| compound | melting point [°C], measured |
|---|---|
| TaBr5 | 265.8 |
| ZrC (cubic) | 3532 |
| Na2SO4(H2O)10 (mirabilite) | 32 |
| CdLa2S4 (I-43d, Th3P4 type, congruent) | 1598 |
| Pt2Si | 1100 |
| NH4Al(SO4)2(H2O)12 (congruent) | 93.95 |
| Sn | 231.39 |
| GaI3 | 210 |